Measured properties

| compound | defect level above the valence band [eV], experimental |
|---|---|
| GaAs (acceptor, Cu-related centre, site and charge transition disputed, for Cu) | 0.45 |
| CuIn0.95Ga0.05Se2 (film, optical threshold, Lucovsky fit, attributed to divacancy, for Se-Cu divacancy) | 0.88 |
| GaN (acceptor, C on N site, for C) | 0.9 |
| GaN (for Zn) | 0.4 |
| ZnSe (acceptor, neutral vacancy, for Zn vacancy) | 0.28 |
| SiC (acceptor, heavily doped, net acceptor concentration about 1e19 cm-3, for Al) | 0.1 |
| Si (donor, +/0 transition, for interstitial C-substitutional P pair) | 0.48 |
| Si (for Co-H2 complex) | 0.09 |